Measured properties

composition & method & refractive index \\
\hline
(PbO)3(UO3)5(P2O5)2(H2O)12 (at 589 nm, dewindtite, greatest principal value) & experiment & 1.8 \\
YAl3(BO3)4 (at 531 nm, Nd-doped, in the basal plane) & experiment & 1.8 \\